In the laboratory, BeO (ceramic, 298 to 1273 K) shows a linear thermal expansion coefficient of 10.8 10⁻⁶/K. In the laboratory, Ni (polycrystal, 99.5% commercial purity, 293 to 533 K) shows a linear thermal expansion coefficient of 14.2 10⁻⁶/K. In the laboratory, Co (averaged over directions, 1100 K) shows a linear thermal expansion coefficient of 15.4 10⁻⁶/K. According to lab measurements, CsCl (Pm-3m, CsCl structure, 300 K) has a linear thermal expansion coefficient of 46.6 10⁻⁶/K.